Experimental results

Task: give the experimental result for Si (at 1e+06 nm, at 300 GHz, partly sample-dependent).
Answer: extinction coefficient 0.004

Q: What extinction coefficient has been measured for Ag (at 546 nm)?
A: 3.31.

Task: give the experimental result for Zr (at 633 nm, in the basal plane).
Answer: extinction coefficient 3.42

Task: give the experimental result for Pd (at 8000 nm).
Answer: extinction coefficient 36